{"formula": "Co (high temperature, near melting point)", "source": "experimental", "mean surface energy [J/m²]": 2.282}
{"formula": "HfC (1773 K)", "source": "experimental", "mean surface energy [J/m²]": 1.825}
{"formula": "SiO2", "source": "experimental", "mean surface energy [J/m²]": 0.3}
{"formula": "Zr", "source": "experimental", "mean surface energy [J/m²]": 1.9}
{"formula": "Ag (in inert atmosphere, average over orientations, 1023 K)", "source": "experimental", "mean surface energy [J/m²]": 1.14}